| composition | band gap [eV], experimental |
|---|---|
| CsBr (Pm-3m, CsCl structure) | 7.3 |
| Cu2FeSnS4 (I-42m, stannite) | 1.1 |
| ZnTe (cubic, -43m) | 2.27 |
| SnTe (Fm-3m, rock-salt, direct, 0 K) | 0.3 |